Laboratory data

Researchers measured TeO2 (tetragonal, 298 K) and found that its heat capacity is 63.99 J/(mol K).
Researchers measured Os (291 K) and found that its heat capacity is 24 J/(mol K).
Researchers measured In (tetragonal, 293 K) and found that its heat capacity is 27.4 J/(mol K).
When Sm (trigonal) is measured, the heat capacity is 29.54 J/(mol K).